formula, source, activation energy of diffusion [kJ/mol]
"BeO (for Be, 1773 to 2273 K)", experimental, 223.6
"Cu (fcc, divacancy term of two-exponential fit, for Cu)", experimental, 250
"Nb0.15Ti0.85 (polycrystal, for Fe, 1123 to 1573 K)", experimental, 146.5
"SiO2 (amorphous, for O)", experimental, 295
"Cu0.795Sn0.205 (polycrystal, δ, for Cu, 713 to 848 K)", experimental, 129.4
BeO (for Be), experimental, 477
"Al0.9777Si0.001Zn0.0213 (polycrystal, for Zn, 673 to 837 K)", experimental, 118.1
"Ni (for Be, 1293 to 1673 K)", experimental, 193.4